Laboratory data

V (Im-3m, bcc, dilute concentration, for D) was studied experimentally, and its activation energy of diffusion equals 73 meV.
Ni (Fm-3m, fcc, for T) was studied experimentally, and its activation energy of diffusion equals 395 meV.